[lab-measured] W (Im-3m, bcc): heat capacity = 24.8 J/(mol K)
[lab-measured] SiO2 (amorphous, fused quartz, 293 K): heat capacity = 45.3 J/(mol K)
[lab-measured] Ce (Fm-3m, fcc): heat capacity = 24.6 J/(mol K)
[lab-measured] K2O2 (298 K): heat capacity = 95.38 J/(mol K)